Fe80B20 (amorphous, melt-spun, as-quenched glass) | lab-measured | saturation magnetostriction 31 10⁻⁶
Tb0.6Dy0.4 (P63/mmc, hcp, under 7.4 MPa axial compressive stress, along b, 77 K) | lab-measured | saturation magnetostriction 6400 10⁻⁶
Fe61Co7Ni7Zr8Nb2B15 (amorphous, bulk metallic glass, annealed 300 s at 800 K) | lab-measured | saturation magnetostriction 14 10⁻⁶
MgFe2O4 (along [100]) | lab-measured | saturation magnetostriction -10 10⁻⁶
Y3Fe4.25Al0.75O12 (garnet, along [111], 77 K) | lab-measured | saturation magnetostriction -4.8 10⁻⁶
Fe3O4 (along [111], 123 K) | lab-measured | saturation magnetostriction 55 10⁻⁶
Fe (Im-3m, bcc, along [100]) | lab-measured | saturation magnetostriction 20 10⁻⁶
Li0.5Fe2.5O4 (inverse spinel, disordered, along [111], 77 K) | lab-measured | saturation magnetostriction 4 10⁻⁶
Co0.1Fe2.9O4 (powder, inverse spinel) | lab-measured | saturation magnetostriction 18 10⁻⁶
Fe72Cr6Si6B16 (amorphous, melt-quenched ribbon, 298 K) | lab-measured | saturation magnetostriction 18 10⁻⁶
Fe0.808Co0.192 (polycrystal, at 900 Oe) | lab-measured | saturation magnetostriction 32 10⁻⁶
Co0.8Fe2.2O4 (Fd-3m, spinel, along [100], 293 K) | lab-measured | saturation magnetostriction -740 10⁻⁶
Ni (relative to demagnetized state, along [100]) | lab-measured | saturation magnetostriction -51 10⁻⁶
Er3Fe5O12 (Ia-3d, garnet, along [111], 298 K) | lab-measured | saturation magnetostriction -4.9 10⁻⁶
Fe0.844Cr0.156 (along [100], 298 K) | lab-measured | saturation magnetostriction 51 10⁻⁶